Values from experiment

P (Cmce, polycrystal, black (orthorhombic), recommended value, heat flow approximately in the a-b plane of the crystallites, 300 K) by measurement -> thermal conductivity 0.121 W/(cm K)
UN (94.5% dense sample, corrected to theoretical density, 573.2 K) by measurement -> thermal conductivity 0.151 W/(cm K)
SiO2 (amorphous, fused silica, at 273 or 293 K) by measurement -> thermal conductivity 0.014 W/(cm K)
Cu (273 K) by measurement -> thermal conductivity 4.16 W/(cm K)